The accepted value for the band gap of PbO (tetragonal) is 1.9 eV.

What is the band gap of LaPb3? It has none, as it is a metal.